Values from experiment

ZnSO4 (anhydrous, 298 K) | measured | formation enthalpy -982.8 kJ/mol
Fe2O3 (298 K) | measured | formation enthalpy -825.5 kJ/mol
Mo9O26 (298 K) | measured | formation enthalpy -6585.8 kJ/mol
HgSe (α, second-law evaluation, 298.15 K) | measured | formation enthalpy -62.9 kJ/mol
CrF2 (298 K) | measured | formation enthalpy -757 kJ/mol
WO3 (triclinic) | measured | formation enthalpy -843 kJ/mol
PbS (298 K) | measured | formation enthalpy -99 kJ/mol
LiNO3(H2O)3 | measured | formation enthalpy -1374 kJ/mol
KHS (298.15 K) | measured | formation enthalpy -264.3 kJ/mol
CaSiO3 (wollastonite, 298 K) | measured | formation enthalpy -1633.2 kJ/mol
MnF2 (298 K) | measured | formation enthalpy -803 kJ/mol
CuSeO4(H2O)5 (triclinic) | measured | formation enthalpy -1951 kJ/mol